Experimental results

K2CrO4 (319 K) | measured | heat capacity 151.5 J/(mol K)
Ce2O3 (α, sample composition listed as Ce2O3.33, 298.15 K) | measured | heat capacity 114.8 J/(mol K)
MgO | measured | heat capacity 37.8 J/(mol K)
Bi (293 K) | measured | heat capacity 27 J/(mol K)
CaSO4(H2O)0.5 (β-hemihydrate, metastable, annealed 3 days, 294.3 K) | measured | heat capacity 123 J/(mol K)
MoS2 (P63/mmc, molybdenite (C7), 298 K) | measured | heat capacity 63.47 J/(mol K)
PbCl2 (298 K) | measured | heat capacity 77 J/(mol K)
Cu | measured | heat capacity 24.9 J/(mol K)
ZnS | measured | heat capacity 47.4 J/(mol K)
Cu (average value) | measured | heat capacity 24.7 J/(mol K)
Eu (298 K) | measured | heat capacity 27.7 J/(mol K)
CaCO3 (300 K) | measured | heat capacity 83.82 J/(mol K)